| compound | density [g/cm³], experimental |
|---|---|
| S (amorphous, specific gravity 60/60 F, 289 K) | 2.046 |
| Cu2CoSnSe4 (tetragonal, calculated from X-ray cell) | 5.66 |
| Mg2SiO4 (Fd-3m, γ, ringwoodite, calculated from X-ray cell) | 3.563 |
| BaAl2Si2O8 (hexagonal celsian, synthetic, 96 mol% celsian) | 3.303 |